Reported measurements

formula & method & saturation magnetisation [T] \\
\hline
FeBO3 (300 K) & experiment & 0.0115 \\
Fe3O4 (film, 10 K) & experiment & 0.478 \\
Y1.29Ca0.75Sm0.4Lu0.56Fe4.25Ge0.75O12 (Ia-3d, film, garnet, epitaxial film, 0.63 um thick) & experiment & 0.0434 \\
Fe0.879Si0.121 (non-oriented sheet) & experiment & 1.8 \\